Reported measurements

Researchers measured Cu5FeS4 (Pbca, at 400 nm, bornite) and found that its reflectance is 20 %.
When Pd (at 4000 nm, smooth surface, 1370 K) is measured, the reflectance is 82 %.
When Ag (film, at 633 nm, vacuum vapor deposited coating) is measured, the reflectance is 98 %.
Researchers measured TlFe2S3 (at 640 nm, picotpaulite, R2, higher reflectance of polished section) and found that its reflectance is 35 %.
Researchers measured FeAsS (at 400 nm, arsenopyrite, along c) and found that its reflectance is 52 %.
When Pd3HgTe3 (at 546 nm, temagamite, R2) is measured, the reflectance is 54 %.
When La (at 578 nm) is measured, the reflectance is 64 %.
When Pb6Sn2FeSb2S14 (at 486 nm, potosiite, R1, minimum of bireflectance) is measured, the reflectance is 36 %.
When Cu (film, at 1500 nm, freshly evaporated mirror coating) is measured, the reflectance is 98 %.
Researchers measured Si (at 1060 nm, crystalline, typical value, 298 K) and found that its reflectance is 33 %.
Researchers measured Pd2Sb (Cmc21, at 589 nm, naldrettite, R2, in air) and found that its reflectance is 58 %.
When Cu3AsS4 (at 624 nm, enargite, natural mineral, As partly replaced by Sb, greatest principal value) is measured, the reflectance is 28 %.